Experimental results

K2CrO4 (orthorhombic, 291 K) was studied experimentally, and its density equals 2.732 g/cm³.
K2Pb(PO3)4 (I-4, tetragonal) was studied experimentally, and its density equals 3.524 g/cm³.
Ca2(CO3)F2 (Pbcn, brenkite) was studied experimentally, and its density equals 3.1 g/cm³.
LiLu(MoO4)2(H2O)2 (powder, 298 K) was studied experimentally, and its density equals 4.27 g/cm³.
As measured, Li (295 K) is found to have a density of 0.54 g/cm³.
As measured, Ag8SiSe6 (cubic, calculated from X-ray cell, 298 K) is found to have a density of 7.07 g/cm³.
As measured, CoFe2O4 (spinel) is found to have a density of 5.27 g/cm³.
Pb0.357In0.643 (50 wt% In alloy, 300 K) was studied experimentally, and its density equals 8.86 g/cm³.
As measured, Sr(NO2)2 is found to have a density of 2.867 g/cm³.
As measured, CaMgSi2O6 (diopside, natural mineral, specific gravity, 0.68% TiO2, 1.06% Fe2O3) is found to have a density of 3.19 g/cm³.
Ag3AsO4 (298 K) was studied experimentally, and its density equals 6.657 g/cm³.
As measured, BaVSi2O7 (suzukiite) is found to have a density of 4 g/cm³.